Reported measurements

Experiment gives SO2F2 a melting point of -136.7 °C.

Experiments find that Hg2NCl(NH4Cl)3 has a melting point of 300 °C.

Experiments find that In (distorted cubic close-packed) has a melting point of 156 °C.

Experiments find that MgSiO3 (pyroxene, incongruent) has a melting point of 1590 °C.

Experiments find that FeTiO3 has a melting point of 1365 °C.

Experiment gives Ba2ZnF6 (incongruent) a melting point of 795 °C.

Experiment gives SiO2 (quartz, approximate) a melting point of 1477 °C.

Experiment gives SiO2 (approximate) a melting point of 1700 °C.